Experimental results

Experiment gives As (0 K) a cohesive energy of 285.3 kJ/mol. Experiment gives Cu (enthalpy of atomisation at 298 K, not 0 K, 298 K) a cohesive energy of 337.6 kJ/mol. Experiments find that Ta (enthalpy of atomisation) has a cohesive energy of 782 kJ/mol. Experiment gives Pb (standard atomisation enthalpy) a cohesive energy of 196 kJ/mol. Experiments find that V (Im-3m, bcc, sublimation enthalpy at 298 K, 298 K) has a cohesive energy of 514.2 kJ/mol. Experiments find that Cd (sublimation enthalpy at 298 K, 298 K) has a cohesive energy of 112.8 kJ/mol. Experiments find that Sr (atomization enthalpy at 298 K, 298 K) has a cohesive energy of 164 kJ/mol. Experiments find that Po (sublimation enthalpy to monatomic gas at 298 K, 298 K) has a cohesive energy of 146 kJ/mol. Experiments find that Ba (enthalpy of atomisation at 298 K, 298 K) has a cohesive energy of 179.1 kJ/mol. Experiments find that FeS has a cohesive energy of 792 kJ/mol. Experiment gives V (Im-3m, bcc, standard enthalpy of atomization, 298 K) a cohesive energy of 514 kJ/mol. Experiments find that Co (enthalpy of atomisation) has a cohesive energy of 424.7 kJ/mol. Experiments find that B (enthalpy of atomization) has a cohesive energy of 565 kJ/mol. Experiments find that W (Im-3m, bcc, sublimation enthalpy) has a cohesive energy of 850 kJ/mol. Experiments find that Mn (standard enthalpy of atomisation at 298 K, 298 K) has a cohesive energy of 284.5 kJ/mol. Experiment gives Ga (enthalpy of atomisation at 298 K, not 0 K, 298 K) a cohesive energy of 273.6 kJ/mol. Experiments find that Al (heat of atomization) has a cohesive energy of 326 kJ/mol. Experiment gives Cr (standard enthalpy of atomization) a cohesive energy of 398 kJ/mol. Experiments find that K (standard enthalpy of sublimation (atomization)) has a cohesive energy of 89.2 kJ/mol. Experiments find that La (heat of sublimation at 25 C, 298 K) has a cohesive energy of 422.9 kJ/mol. Experiment gives SiC (enthalpy of atomization at 25 C, 298 K) a cohesive energy of 1230 kJ/mol. Experiments find that Pd (atomisation enthalpy at 298 K from standard-state element, 298 K) has a cohesive energy of 376.6 kJ/mol. Experiment gives Cs (Im-3m, A2 (bcc), enthalpy of sublimation at 298 K, 298 K) a cohesive energy of 76.1 kJ/mol. Experiments find that Ag (enthalpy of formation of monatomic gas at 298 K, 298 K) has a cohesive energy of 284.9 kJ/mol.